Experimental results

[measured] La0.6Sr0.4MnO3 (measured at 90 K, not extrapolated to 0 K, 90 K): saturation moment per atom = 0.7 μB
[measured] Fe (bulk, approximate): saturation moment per atom = 2.2 μB
[measured] Fe3O4 (spinel): saturation moment per atom = 0.59 μB
[measured] Mg1.6Fe0.8V0.6O4 (Fd-3m, spinel, quenched from 850 C): saturation moment per atom = 0.081 μB
[measured] ErNi0.90Al1.10 (P-62m, Fe2P type): saturation moment per atom = 2.5 μB
[measured] Y3Sc0.75Fe4.25O12 (garnet): saturation moment per atom = 0.36 μB
[measured] Fe: saturation moment per atom = 2.2 μB
[measured] Ni3Mn (Pm-3m, Cu3Au type, ordered state, 0 K): saturation moment per atom = 1.1 μB
[measured] Co2VAl (Fm-3m, L2_1): saturation moment per atom = 0.46 μB
[measured] Fe0.5Cu0.5Cr2S4 (F-43m, cation-ordered spinel, room temperature, not low-temperature saturation, 298 K): saturation moment per atom = 0.25 μB
[measured] Fe (absolute saturation): saturation moment per atom = 2.2 μB
[measured] Co (film, 21 Å film between Pd layers): saturation moment per atom = 1.8 μB
[measured] Co21Ge2B6 (Fm-3m, Cr23C6 type): saturation moment per atom = 0.41 μB
[measured] Fe0.9Ru0.1 (0 K): saturation moment per atom = 2 μB
[measured] Fe0.9Ni0.1 (extrapolated to 0 K): saturation moment per atom = 2.3 μB
[measured] FeSi0.5Ge0.5 (polycrystal, spontaneous moment): saturation moment per atom = 0.1 μB
[measured] LaFe4As12 (Im-3, polycrystal, filled skutterudite): saturation moment per atom = 0.0071 μB
[measured] Lu2Co17 (4.2 K): saturation moment per atom = 1.4 μB
[measured] Co (298 K): saturation moment per atom = 1.7 μB
[measured] Mn2CoAl (F-43m, inverse Heusler): saturation moment per atom = 0.5 μB
[measured] Co2FeSi (bulk sample): saturation moment per atom = 1.5 μB
[measured] Mn4N: saturation moment per atom = 0.24 μB
[measured] Er0.8Pr1.2Co13Fe4 (P63/mmc, Th2Ni17 type, 4.2 K): saturation moment per atom = 1.3 μB
[measured] Ho3Fe5O12 (garnet, 0 K): saturation moment per atom = 0.62 μB
[measured] Ga0.92Mn0.08As (cubic, low temperature): saturation moment per atom = 0.14 μB
[measured] Ni0.8Zn0.2Fe2O4 (Fd-3m, spinel, inversion parameter 0.4): saturation moment per atom = 0.54 μB
[measured] MnB (Pnma, FeB type): saturation moment per atom = 0.92 μB
[measured] CrO2 (P42/mnm, rutile): saturation moment per atom = 0.67 μB
[measured] Sr1.85Sm0.15FeMoO6 (I4/m, polycrystal, tetragonal double perovskite, 5 K): saturation moment per atom = 0.31 μB
[measured] Mn4N (ε, extrapolated to 0 K, 0 K): saturation moment per atom = 0.23 μB
[measured] Fe3O4 (film, (111)-oriented film, 300 K): saturation moment per atom = 0.46 μB
[measured] MnFe0.5Cr1.5O4 (spinel): saturation moment per atom = 0.11 μB